Laboratory data

## LuNiSi2 (CeNiSi2 type)
Experimental results
unit cell: a = 3.851 Å, b = 15.81 Å, c = 3.851 Å

## Cr3Ge (Pm-3n, β-W type)
Experimental results
unit cell: a = 4.614 Å

## Pr1.32Pb1.68Ge1.67Se7 (hexagonal)
Experimental results
unit cell: a = 10.52 Å, c = 6.623 Å

## MnTe2
Experimental results
unit cell: a = 6.943 Å

## CrSi (cubic)
Experimental results
unit cell: a = 4.62 Å

## Cr2AlC (polycrystal)
Experimental results
unit cell: a = 2.858 Å, c = 12.818 Å

## Eu2O2I
Experimental results
unit cell: a = 12.568 Å, b = 4.092 Å, c = 9.76 Å

## PbAs2S4 (scleroclase, substructure cell only)
Experimental results
unit cell: a = 19.62 Å, b = 7.89 Å, c = 4.19 Å

## MgNi2 (P63/mmc, C36)
Experimental results
unit cell: a = 4.805 Å, c = 15.77 Å

## Na2KCa2Al8Si40O96(H2O)28 (mordenite)
Experimental results
unit cell: a = 18.11 Å, b = 20.46 Å, c = 7.52 Å

## Nb0.435Hf0.565 (cubic, quenched from 1000 C)
Experimental results
unit cell: a = 3.42 Å

## MnCl2 (R-3m, CdCl2 type, 298 K)
Experimental results
unit cell: a = 3.709 Å, c = 17.59 Å

## Rh2O3 (high-temperature, high-pressure orthorhombic, Pbna setting)
Experimental results
unit cell: a = 5.159 Å, b = 5.381 Å, c = 7.241 Å

## ErFeO3 (orthorhombic)
Experimental results
unit cell: a = 5.267 Å, b = 5.581 Å, c = 7.593 Å

## Gd2O2S (P-3m1, La2O3 type)
Experimental results
unit cell: a = 3.85 Å, c = 6.668 Å

## SrC2 (I4/mmm, CaC2 type)
Experimental results
unit cell: a = 4.12 Å, c = 6.72 Å

## TiFe (cubic)
Experimental results
unit cell: a = 2.975 Å

## Nd1.845Ce0.155CuO4.01 (ceramic, annealed 30 h in argon, weak impurity peaks)
Experimental results
unit cell: a = 3.948 Å, c = 12.076 Å

## Rb(UO2)(HPO4)(H2PO3)(H2O)3
Experimental results
unit cell: a = 8.589 Å, b = 10.275 Å, c = 13.23 Å

## CoCr2O4
Experimental results
unit cell: a = 8.319 Å

## CoTe (NiAs type)
Experimental results
unit cell: a = 3.89 Å

## RhS2 (Pa-3, pyrite)
Experimental results
unit cell: a = 5.607 Å

## MgBr2(H2O)6 (MgCl2·6H2O type, monoclinic)
Experimental results
unit cell: a = 10.25 Å, b = 7.4 Å

## K2MoOF5(H2O)
Experimental results
unit cell: a = 8.533 Å, b = 8.508 Å, c = 9.107 Å

## YbCo0.37Ge2 (CeNiSi2 type)
Experimental results
unit cell: a = 4.077 Å, b = 15.63 Å, c = 3.967 Å

## K3Ba3C60 (bcc)
Experimental results
unit cell: a = 11.245 Å

## Cu1.80Fe0.05S ((FCC)1, nominal composition, coexisting with (FCC)2 phase, 423 K)
Experimental results
unit cell: a = 5.602 Å

## Al(PO3)3 (monoclinic)
Experimental results
unit cell: a = 10.423 Å, b = 18.687 Å, c = 9.222 Å

## CuPb4(SO4)O2(OH)4(H2O) (elyite)
Experimental results
unit cell: a = 14.233 Å

## UAl21Mo2 (I41/amd, tetragonal)
Experimental results
unit cell: a = 10.266 Å, c = 14.543 Å

## NiAs2O4 (PbPb2O4 type)
Experimental results
unit cell: a = 8.24 Å, c = 5.63 Å

## Sm2O2S (P-3m1, La2O3 type)
Experimental results
unit cell: a = 3.893 Å, c = 6.717 Å